Experimental results

Task: give the experimental result for Si (diamond, donor, for Sb).
Answer: defect level below the conduction band 0.039 eV

Q: What defect level below the conduction band has been measured for Si (for divacancy)?
A: 0.23 eV.

Q: What defect level below the conduction band has been measured for AgCl (donor E', thermal activation energy, chalcogenide ion presumed on halide site, for O)?
A: 0.127 eV.

Task: give the experimental result for Si (double acceptor, (--/-), for divacancy).
Answer: defect level below the conduction band 0.24 eV

Q: What defect level below the conduction band has been measured for Si (E center, 0/- transition, approximate, for vacancy-phosphorus pair)?
A: 0.45 eV.

Q: What defect level below the conduction band has been measured for Ge (donor, optical ionisation energy, for Sb, 4.2 K)?
A: 0.0098 eV.

Q: What defect level below the conduction band has been measured for Si (donor, interstitial Hf, doped in the melt, for Hf)?
A: 0.4 eV.

Q: What defect level below the conduction band has been measured for Si (for Pt)?
A: 0.23 eV.

Q: What defect level below the conduction band has been measured for Si (E170' level, for TiH2 complex)?
A: 0.37 eV.

Task: give the experimental result for GaP (isoelectronic trap, for N).
Answer: defect level below the conduction band 0.008 eV

Task: give the experimental result for Ge (for Au).
Answer: defect level below the conduction band 0.05 eV

Q: What defect level below the conduction band has been measured for SiC (P63mc, 4H, donor, cubic site, approximate, P-implanted epilayer, for P)?
A: 0.093 eV.

Q: What defect level below the conduction band has been measured for GaN (acceptor, irradiated n-type, for N interstitial)?
A: 1 eV.

Task: give the experimental result for Si (single donor, n-type, for TiH2 complex).
Answer: defect level below the conduction band 0.38 eV

Task: give the experimental result for GaAs (Cr-related centre, electron emission activation energy, for Cr).
Answer: defect level below the conduction band 0.61 eV

Q: What defect level below the conduction band has been measured for Si (donor, for Ba)?
A: 0.32 eV.

Q: What defect level below the conduction band has been measured for GaN (film, acceptor, optical threshold energy, tentative assignment, for Mg, 295 K)?
A: 3.1 eV.

Q: What defect level below the conduction band has been measured for Ge (for Li)?
A: 0.0093 eV.

Task: give the experimental result for Si (n-type, electron irradiated at 23 K, for vacancy-oxygen pair, 21 K).
Answer: defect level below the conduction band 0.16 eV

Task: give the experimental result for Si (interstitial, for B).
Answer: defect level below the conduction band 0.13 eV

Task: give the experimental result for Si (double donor, +/0, for tellurium pair Te2).
Answer: defect level below the conduction band 0.158 eV

Task: give the experimental result for Si (charge transition (=/-), approximate, ion-irradiated n-type collector, for divacancy).
Answer: defect level below the conduction band 0.22 eV

Q: What defect level below the conduction band has been measured for GaN (P63mc, wurtzite, deep donor, N site, for Mg)?
A: 0.6 eV.

Q: What defect level below the conduction band has been measured for GaP (F-43m, zincblende, shallow donor, P site, for Se)?
A: 0.105 eV.

Task: give the experimental result for Si (acceptor, approximate value, for interstitial C).
Answer: defect level below the conduction band 0.12 eV

Task: give the experimental result for MgO (donor, Fe2+/Fe3+ on Mg site, thermal ionisation, bulk, for Fe).
Answer: defect level below the conduction band 3.31 eV

Q: What defect level below the conduction band has been measured for Si (electron trap, n-type, after 1 MeV electron irradiation, for multivacancy)?
A: 0.3 eV.

Q: What defect level below the conduction band has been measured for GaAs (donor, EL2, for As antisite on Ga)?
A: 1 eV.

Q: What defect level below the conduction band has been measured for Si (donor, for Hg)?
A: 0.87 eV.

Q: What defect level below the conduction band has been measured for SiC (P63mc, film, 4H, EH6/EH7 level, carbon-vacancy related, epilayer, for C vacancy)?
A: 1.6 eV.

Q: What defect level below the conduction band has been measured for GaAs (V2+/V3+ level, isolated V on Ga site, for V)?
A: 0.14 eV.

Task: give the experimental result for Si (acceptor, pair axis <111>, for Fe-B pair).
Answer: defect level below the conduction band 0.27 eV